Li (Im-3m, bcc) | lab-measured | standard entropy 6.75 cal/(mol K)
Nb2O5 (high-temperature form, 298 K) | lab-measured | standard entropy 32.8 cal/(mol K)
Ca2SiO4 (γ, 298 K) | lab-measured | standard entropy 28.8 cal/(mol K)
In (298 K) | lab-measured | standard entropy 13.8 cal/(mol K)